Experimental results

formula, source, standard entropy [J/(mol K)]
"SiC (alpha hexagonal, 298 K)", experimental, 16.48
Cu3TlTe2 (298 K), experimental, 288
K2Cr2O7 (298 K), experimental, 292.5
CdBr2 (298 K), experimental, 137.24